Experiment gives TaCl5 a heat of fusion of 37 kJ/mol.